Reported measurements

Se (A8, 273 to 373 K) by measurement -> linear thermal expansion coefficient 37 10⁻⁶/K
Zr (polycrystal, hcp, drawn wire, textured, along wire axis) by measurement -> linear thermal expansion coefficient 6.3 10⁻⁶/K
BeO (ceramic, 293 to 1273 K) by measurement -> linear thermal expansion coefficient 8.8 10⁻⁶/K
Ga1.2In0.8Se3 (cubic, after quenching, 300 to 1100 K) by measurement -> linear thermal expansion coefficient 11 10⁻⁶/K
TiB2 (approximate mean value) by measurement -> linear thermal expansion coefficient 7.5 10⁻⁶/K
AlN (ceramic, sintered with CaO addition, typical value, 298 to 673 K) by measurement -> linear thermal expansion coefficient 4.5 10⁻⁶/K
Al6Si2O13 (mullite, average of a, b and c axes, 573 to 1273 K) by measurement -> linear thermal expansion coefficient 5.3 10⁻⁶/K
Ag (at STP) by measurement -> linear thermal expansion coefficient 19 10⁻⁶/K
Ho (in the basal plane, 600 K) by measurement -> linear thermal expansion coefficient 5 10⁻⁶/K
NH4H2AsO4 (along c, 293 K) by measurement -> linear thermal expansion coefficient 1 10⁻⁶/K
HfC0.98 (298 to 1273 K) by measurement -> linear thermal expansion coefficient 6.8 10⁻⁶/K
ZrO2 (solidified from the melt, along perpendicular to long crystal axis) by measurement -> linear thermal expansion coefficient 7.3 10⁻⁶/K